compound, source, elastic constant C14 [GPa]
Te (295 K), experimental, -12.4
"Hg (trigonal, 83 K)", experimental, 5
Te (trigonal), experimental, 12.4
"AlPO4 (berlinite, constant electric field, 298 K)", experimental, -12.4
"SiO2 (α-quartz, isothermal, constant field, 298 K)", experimental, -18.04
"SiO2 (α-quartz, 298 K)", experimental, -18.25
SiO2 (α-quartz), experimental, -18
"Al2O3 (R-3c, corundum, sign chosen positive, depends on axis convention)", experimental, 22
SiO2 (quartz), experimental, 18.3
SiO2 (α-quartz), experimental, 16.8
LiTaO3, experimental, -12
"Ag3AsS3 (R3c, proustite)", experimental, -0.16
"Al2O3 (R-3c, sapphire)", experimental, 22.5
Bi (295 K), experimental, 7.17
"LiNbO3 (trigonal, 3m)", experimental, 9
"SiO2 (α-quartz, constant electric field)", experimental, -18.04